Experimental results

Experiment gives Gd3Zn11 (Immm, La3Al11 type, for Zn-Zn) a bond length of 2.56 Å.
Experiment gives Y (P63/mmc, hcp, for Y-Y, 298 K) a bond length of 3.551 Å.
Experiments find that La1.5Ba1.5Cu3O7.33 (P4/mmm, ceramic, tetragonal, mixed Ba/La site to O(1), fully occupied O site, for Ba-O, 298 K) has a bond length of 2.775 Å.
Experiment gives Cu12Sb4S13 (I-43m, tetrahedrite, Cu(1)-S(2), for Cu-S) a bond length of 2.34 Å.
Experiment gives P (approximate, for P-P) a bond length of 2.2 Å.
Experiments find that Al7Te10 (within Al2 groups, for Al-Al) has a bond length of 2.6 Å.
Experiments find that PaOBr3 (C2, to Br(4), bridging, longest Pa-Br, for Pa-Br) has a bond length of 3.02 Å.
Experiment gives Ti4O7 (average over Ti(4)O6 octahedron, for Ti-O, 140 K) a bond length of 2.012 Å.
Experiments find that Ca(H2O)7Cd2Br6 (P21/c, shortest of seven Ca-O distances, for Ca-O) has a bond length of 2.36 Å.
Experiment gives Nd0.8Sr0.2Mn0.8Co0.2O3 (Pnma, powder, orthorhombic perovskite, mixed Mn/Co site to O1, freeze-dried sample, for Mn-O) a bond length of 1.958 Å.
Experiments find that Ca3Fe2Si3O12 (Ia-3d, garnet, X site, longer of two sets of four, for Ca-O) has a bond length of 2.5 Å.
Experiment gives S (for S-S) a bond length of 2.05 Å.
Experiment gives CdSnO3 (perovskite, shortest Cd-O distance, to O(4c), for Cd-O) a bond length of 2.21 Å.
Experiments find that H3PO3 (Pna21, for P-H) has a bond length of 1.39 Å.
Experiment gives PbMo6Se8 (mean distance within Mo6 cluster, for Mo-Mo) a bond length of 2.72 Å.
Experiment gives KAlSi3O8 (low microcline, mean over T2O tetrahedron, Pellotsalo, for Si-O) a bond length of 1.611 Å.